Values from experiment

| compound | bond length [Å], experimental |
|---|---|
| Na1.9Cu2Se2(Cu2O) (for Cu-O) | 1.957 |
| Ca3Cr2Si3O12 (Ia-3d, garnet, octahedral Y site, for Cr-O) | 1.985 |